Reported measurements

Experiments find that CaF2 (cubic) has a unit cell of a = 5.462 Å.
Experiments find that SrMoO3 (Pm-3m) has a unit cell of a = 3.974 Å.
Experiment gives Na4Mn14O27(H2O)9 (synthetic birnessite, orthorhombic) a unit cell of a = 8.54 Å, b = 15.39 Å, c = 14.26 Å.
Experiment gives Pa (tetragonal, 298 K) a unit cell of a = 3.925 Å, c = 3.238 Å.
Experiment gives FeNb3Se10 a unit cell of c = 10.292 Å.
Experiment gives CdSe (cubic cell implied) a unit cell of a = 6.05 Å.
Experiment gives UCo2Si2 (I4/mmm, ThCr2Si2 type) a unit cell of a = 3.917 Å, c = 9.614 Å.
Experiments find that NaUO3 (GdFeO3 type) has a unit cell of a = 5.775 Å, b = 5.905 Å, c = 8.25 Å.
Experiments find that Al2O3 (δ) has a unit cell of a = 7.94 Å, b = 7.94 Å, c = 23.5 Å.
Experiment gives V3Zr3O (Fd-3m, E9_3) a unit cell of a = 12.16 Å.
Experiment gives Sr2Nd8Si6O26 (apatite) a unit cell of a = 9.57 Å, c = 7.09 Å.
Experiments find that Ba3(V2O3)(PO4)3 has a unit cell of a = 5.137 Å, b = 12.418 Å, c = 20.724 Å.
Experiments find that CaHg (Pm-3m, CsCl type) has a unit cell of a = 3.759 Å.
Experiment gives Cu3AsS4 a unit cell of c = 6.14 Å.
Experiments find that Lu3Ni11Ge4 (P63/mmc, Sc3Ni11Si4 type) has a unit cell of a = 8.249 Å, c = 8.641 Å.
Experiments find that PdH0.008 (α, α-phase at maximal H content, 297 K) has a unit cell of a = 3.894 Å.